Experiment gives Sc (hexagonal, 273 K) a heat capacity of 25.5 J/(mol K).
Experiment gives CdCl2 (R-3m, C19, 298 K) a heat capacity of 76.64 J/(mol K).
Experiments find that SiO2 (α-quartz, 300 K) has a heat capacity of 44.77 J/(mol K).
Experiments find that Pb3O4 (P42/mbc, minium, 298.15 K) has a heat capacity of 154.9 J/(mol K).
Experiments find that Ni (commercially pure nickel 200, hardened) has a heat capacity of 27 J/(mol K).
Experiments find that Ir (Fm-3m, fcc, 293 K) has a heat capacity of 25.7 J/(mol K).
Experiment gives NbC0.98 (disordered carbon vacancies, 298.18 K) a heat capacity of 36.69 J/(mol K).
Experiment gives Be3N2 (298 K) a heat capacity of 64 J/(mol K).